Reported measurements

Task: give the experimental result for SbNCa3 (Pm-3m, cubic antiperovskite).
Answer: unit cell a = 4.854 Å

Task: give the experimental result for CaNi3 (rhombohedral, may contain small amounts of adjacent phases).
Answer: unit cell a = 5.03 Å, c = 24.27 Å

Task: give the experimental result for RuGa2 (alternative axis setting).
Answer: unit cell a = 8.184 Å, b = 4.79 Å, c = 8.696 Å

Q: What unit cell has been measured for SiO2 (Fd-3m, high-cristobalite)?
A: a = 7.16 Å.